Laboratory data

## Cr (291 K)
Experimental results
heat capacity: 22 J/(mol K)